As measured, Si (interstitial, for Mo, 298 K) is found to have a defect level above the valence band of 0.28 eV. As measured, GaP (double acceptor (2-/-), substitutional on cation site, for Cr) is found to have a defect level above the valence band of 1.9 eV. As measured, GaAs (double donor, lower of its two levels, for As antisite (As_Ga)) is found to have a defect level above the valence band of 0.52 eV. As measured, GaAs (acceptor, for Si) is found to have a defect level above the valence band of 0.035 eV. Si (bistable, first of two listed levels, for interstitial Cu-substitutional Au pair) was studied experimentally, and its defect level above the valence band equals 0.42 eV. As measured, Si (emission activation energy, for boron-vacancy pair) is found to have a defect level above the valence band of 0.32 eV. As measured, SiC (P63mc, 6H, deep boron D center, boron-carbon vacancy pair, acceptor-like, for B) is found to have a defect level above the valence band of 0.55 eV. As measured, Si (double donor +/++, interstitial, for V) is found to have a defect level above the valence band of 0.3 eV. As measured, Ge (double acceptor, second level (-/2-), for Zn) is found to have a defect level above the valence band of 0.09 eV. GaAs (bulk, Cr2+ level, for Cr, 6 K) was studied experimentally, and its defect level above the valence band equals 0.67 eV. As measured, Ge (neutron-irradiated, for vacancy) is found to have a defect level above the valence band of 0.3 eV. GaP (hole trap associated with Ni, thermal hole binding energy, n-type, for Ni) was studied experimentally, and its defect level above the valence band equals 0.95 eV. As measured, Si (for W) is found to have a defect level above the valence band of 0.41 eV. As measured, Si (interstitial Fe, hole trap, for Fe) is found to have a defect level above the valence band of 0.4 eV. As measured, InP (for Cr) is found to have a defect level above the valence band of 0.56 eV. As measured, SiC (P63mc, 6H, deep donor, V4+/5+ transition, hexagonal site, optical ionisation threshold, p-type Al-doped, for V, 6 K) is found to have a defect level above the valence band of 1.3 eV.